Bandgap
- NbO2: 0.88 eV
- Pb2Nb2Se4O15: 3.15 eV